[experimental] Zn (293 K): heat capacity = 25.35 J/(mol K)
[experimental] Cr2N (298 K): heat capacity = 66 J/(mol K)